- Fe70.4Al29.6 (along [100]): saturation magnetostriction (experimental) 17 10⁻⁶
- Y3Fe4.25Al0.75O12 (garnet, along [111], 77 K): saturation magnetostriction (experimental) -4.8 10⁻⁶
- BaFe12O19 (polycrystal, approximate value, 298 K): saturation magnetostriction (experimental) -5 10⁻⁶
- Fe (unalloyed, along [100], 298 K): saturation magnetostriction (experimental) 20 10⁻⁶
- Fe3Al (Fe3Al-type ordered, annealed, ordered, along [111]): saturation magnetostriction (experimental) 35 10⁻⁶
- Fe0.879Si0.121 (non-oriented sheet): saturation magnetostriction (experimental) 0.1 10⁻⁶
- Ni80.7Co0.6Cu18.7 (polycrystal, 290 K): saturation magnetostriction (experimental) -12.5 10⁻⁶
- Fe2.05Ti0.95O4 (along [100], 77 K): saturation magnetostriction (experimental) 4700 10⁻⁶